Experimental results

- KAlSi2O6 (at 589 nm, leucite, in the basal plane): refractive index (measured) 1.508
- MnO(OH) (at 671 nm, manganite, lithium line, greatest principal value): refractive index (measured) 2.53
- Au (at 1550 nm): refractive index (measured) 0.176
- In (at 700 nm): refractive index (measured) 1.39